Experimental results

In the laboratory, KCN (cubic) shows a unit cell of a = 6.523 Å.
According to lab measurements, Nb3Ga (Pm-3n, Cr3Ga type) has a unit cell of a = 5.181 Å.